Laboratory data

Experiments find that HgTe (F-43m, zincblende (B3)) has a unit cell of a = 6.41 Å.